{"formula": "Mg (sublimation enthalpy to monatomic gas at 298 K, 298 K)", "source": "measured", "cohesive energy [kJ/mol]": 147.7}
{"formula": "CuSO4 (atomisation enthalpy at 298 K, 298.15 K)", "source": "measured", "cohesive energy [kJ/mol]": 2385.2}
{"formula": "MnS (298 K)", "source": "measured", "cohesive energy [kJ/mol]": 773.7}
{"formula": "Ho (standard enthalpy of atomisation from the element's standard state, not 0 K energy)", "source": "measured", "cohesive energy [kJ/mol]": 301}
{"formula": "Pd (standard enthalpy of atomization at 25 C, most stable form, 298 K)", "source": "measured", "cohesive energy [kJ/mol]": 393}
{"formula": "KCl (enthalpy of atomisation at 298 K, 298 K)", "source": "measured", "cohesive energy [kJ/mol]": 647.67}
{"formula": "Rh (ccp, heat of atomization at 298 K, 298 K)", "source": "measured", "cohesive energy [kJ/mol]": 577}
{"formula": "SnCl2 (enthalpy of atomisation at 298.15 K, 298.15 K)", "source": "measured", "cohesive energy [kJ/mol]": 870.6}
{"formula": "Ne (Fm-3m, fcc, extrapolated to 0 K)", "source": "measured", "cohesive energy [kJ/mol]": 1.88}
{"formula": "Y (standard atomisation enthalpy at 298 K, 298 K)", "source": "measured", "cohesive energy [kJ/mol]": 423}
{"formula": "Cs (standard enthalpy of atomisation, 298 K)", "source": "measured", "cohesive energy [kJ/mol]": 78}
{"formula": "Al (sublimation enthalpy to gas)", "source": "measured", "cohesive energy [kJ/mol]": 314}
{"formula": "Ni", "source": "measured", "cohesive energy [kJ/mol]": 429.7}
{"formula": "CsCl (enthalpy of atomization)", "source": "measured", "cohesive energy [kJ/mol]": 649}
{"formula": "Gd (sublimation enthalpy to monatomic gas at 298 K, 298 K)", "source": "measured", "cohesive energy [kJ/mol]": 397.5}
{"formula": "Fe (enthalpy of atomization at 25 °C, 298 K)", "source": "measured", "cohesive energy [kJ/mol]": 415}